Reported measurements

(Al2O3)4(H2O) (P6122, akdalaite, 298 K) | experimental | density 3680 kg/m³
Bi2Te2S (tetradymite) | experimental | density 7550 kg/m³
Pt0.442Rh0.558 (annealed, composition converted from wt%, 273.15 K) | experimental | density 16630 kg/m³
H2O (ice, 200.15 K) | experimental | density 924.2 kg/m³
Cr (293 K) | experimental | density 7190 kg/m³
Al (typical engineering value) | experimental | density 2700 kg/m³
Dy (polycrystal, 300 K) | experimental | density 8554 kg/m³
KAl3Si3O10(OH)2 (muscovite) | experimental | density 2880 kg/m³
ZnO (293 K) | experimental | density 5606 kg/m³
Pt0.8987Ir0.1013 (293 K) | experimental | density 21620 kg/m³
W0.951Re0.049 | experimental | density 19400 kg/m³
La (298 K) | experimental | density 6145 kg/m³